Laboratory data

| compound | thermal conductivity [W/(m K)], experimental |
|---|---|
| Zn | 122.96 |
| KCl (Fm-3m, 300 K) | 6.7 |
| TiO2 (P42/mnm, rutile, 373 K) | 6.531 |
| TiAl2O5 (tialite, 298 K) | 3.4 |